Measured properties

Measurements on TiSi2 (1773 K) yield a resistivity of 150 μΩ cm.

By experiment, one obtains for Co a resistivity of 5.5 μΩ cm.

By experiment, one obtains for Ba (99.5% purity, 300 K) a resistivity of 34 μΩ cm.

Measurements on TiC (ceramic, sintered, 293 K) yield a resistivity of 100 μΩ cm.

Measurements on Cr2B (298 K) yield a resistivity of 107 μΩ cm.

Measurements on YBa2Cu3O6.9 (normal state, Tc 89.7 K, in the basal plane, 280 K) yield a resistivity of 400 μΩ cm.

By experiment, one obtains for Mo (conductivity, rounded to one figure) a resistivity of 5 μΩ cm.

By experiment, one obtains for Hf (P63/mmc, hcp, 523 K) a resistivity of 67 μΩ cm.